Task: give the experimental result for Cu (surface tension of solid, 1243 K).
Answer: mean surface energy 1.65 J/m²